formula & method & refractive index \\
\hline
Pb5Cu4Cl10(OH)8(H2O)2 (at 589 nm, pseudoboleite) & experiment & 2.03 \\
LiInSe2 (at 650 nm, as-grown crystal, n_Y, middle principal value) & experiment & 2.4331 \\
SrO (average index) & experiment & 1.87 \\
TiO2 (I41/amd, at 579 nm, anatase, in the basal plane, 298 K) & experiment & 2.5683 \\
Mg2Al4Si3O10(OH)8 (at 589 nm, sudoite, optically negative sample, greatest principal value) & experiment & 1.583 \\
NaF (at 5000 nm) & experiment & 1.301 \\
BaSO4 (at 589 nm, orthorhombic, middle principal value, 298 K) & experiment & 1.638 \\
Mn2Al4O3(SiO3)5 (at 589 nm, middle principal value) & experiment & 1.558 \\
ZnSe (at 633 nm) & experiment & 2.6 \\
CaB2(SiO4)2 (at 589 nm, middle principal value) & experiment & 1.633 \\
LiSiAlO4 (at 589 nm, biaxial form, greatest principal value) & experiment & 1.586 \\
Nb0.67Ti0.33 (at 2000 nm, annealed 7 h at 1200 C) & experiment & 4 \\
Si (at 1600 nm) & experiment & 3.48 \\
NH4H2PO4 (at 546 nm, tetragonal (-42m), in the basal plane) & experiment & 1.527 \\
CaAl2O4 (at 589 nm, least principal value) & experiment & 1.641 \\
Pt (film, at 630 nm, electrolytically deposited) & experiment & 2.48 \\